| Crystal | Energy gap (eV) |
|---|---|
| CeNi5 | 0 |
| CeNiGe2 | 0 |